Measured properties

Task: give the experimental result for Mo (bcc).
Answer: work function 4.2 eV

Q: What work function has been measured for MoSe2 (film, multilayer saturation value (bulk-like), on graphene/SiC, in air at 20% humidity, relative to graphene)?
A: 4.5 eV.

Task: give the experimental result for Cr (film, metal gate).
Answer: work function 4.5 eV

Q: What work function has been measured for Nd (P63/mmc, approximately A3 (hexagonal))?
A: 3.3 eV.

Task: give the experimental result for Pt.
Answer: work function 5.7 eV

Q: What work function has been measured for Ni?
A: 5 eV.

Task: give the experimental result for ZnO (film, doped with 0.7 at.% F, ALD film).
Answer: work function 4.8 eV

Q: What work function has been measured for Ta (Richardson work function)?
A: 4.1 eV.

Q: What work function has been measured for Mn (zero-temperature intercept of linear fit in T)?
A: 3.8 eV.

Q: What work function has been measured for SrB6?
A: 2.7 eV.

Q: What work function has been measured for Ba (mean of several measurements)?
A: 2.3 eV.

Task: give the experimental result for TaSi2 (298 K).
Answer: work function 4.3 eV